Experimental results

In the laboratory, Cr3Si (Pm-3n, Cr3Si type (A15)) shows a unit cell of a = 4.55 Å.

According to lab measurements, SiP2 (SiP2(r), GeAs2 type) has a unit cell of b = 10.08 Å.

According to lab measurements, CrCl3(H2O)6 (trans-[CrCl2(H2O)4]Cl·2H2O isomer) has a unit cell of a = 12.05 Å.

In the laboratory, SrBi8Ti7O27 (film, Bi4Ti3O12-SrBi4Ti4O15 intergrowth, epitaxial 400 nm film on MgO (001)) shows a unit cell of c = 37.32 Å.

In the laboratory, GeNi3 (Pm-3m, ordered Cu3Au type) shows a unit cell of a = 3.57 Å.

According to lab measurements, Mg1.1Fe1.8V0.1O4 (Fd-3m, spinel, quenched from 850 C) has a unit cell of a = 8.39 Å.

In the laboratory, FeTe2 shows a unit cell of a = 5.26 Å, b = 6.26 Å, c = 3.87 Å.

According to lab measurements, HVO2 (montroseite) has a unit cell of a = 4.54 Å, b = 9.97 Å, c = 3.03 Å.

According to lab measurements, Sr (P63/mmc, β, hcp, 498 K) has a unit cell of a = 4.28 Å, c = 7.05 Å.

In the laboratory, Cu2HgSiSe4 (orthorhombic) shows a unit cell of a = 7.96 Å, b = 6.82 Å, c = 6.57 Å.

According to lab measurements, Ca24Mg8Al2(SiO4)8(BO3)6(CO3)10(H2O)2 (R-3m, harkerite) has a unit cell of a = 10.44 Å, c = 51.3 Å.

In the laboratory, Yb2Fe17 shows a unit cell of a = 8.41 Å, c = 8.25 Å.